composition	Knoop hardness (experimental) [GPa]
HfSi2 (orthorhombic)	8.6
MgO (Fm-3m, NaCl structure, minimum over indenter orientations and crystal faces)	4